RuW has a band gap of 0 eV. It is a metal. It takes around 4.0 eV to lift an electron across the band gap of zirconium tungstate (ZrW₂O₈).